Experiments find that CuGaSe2 (I-42d, chalcopyrite) has an exciton binding energy of 13 meV. Experiments find that Ge (Fd-3m, diamond, lower of two listed values) has an exciton binding energy of 3.1 meV. Experiments find that CdSe (P63mc, wurtzite) has an exciton binding energy of 15 meV. Experiments find that GaN (P63mc, wurtzite, C exciton, low temperature) has an exciton binding energy of 26.8 meV. Experiments find that GaN (bulk) has an exciton binding energy of 27 meV. Experiments find that ZnS (F-43m, zincblende, direct exciton) has an exciton binding energy of 34.2 meV. Experiment gives CdSe an exciton binding energy of 12 meV. Experiments find that GaN (F-43m, zincblende) has an exciton binding energy of 25.2 meV. Experiment gives ZnO (free exciton, bulk) an exciton binding energy of 60 meV. Experiment gives BN (P63/mmc, hexagonal, indirectly deduced from temperature dependence of lifetime) an exciton binding energy of 740 meV. Experiments find that ZnSe (exciton Rydberg energy) has an exciton binding energy of 19 meV. Experiment gives Si (bulk, approximate value) an exciton binding energy of 15 meV.